Values from experiment

Experiments find that Ir (wrought metal) has a resistivity of 4.7 μΩ cm.